Task: give the experimental result for Nb (N2,3, for Nb).
Answer: core-level binding energy 34 eV